Reported measurements

- ZrC (Fm-3m, B1): cohesive energy (lab-measured) 1530 kJ/mol
- Nb (atomisation enthalpy at 298 K, 298 K): cohesive energy (lab-measured) 726 kJ/mol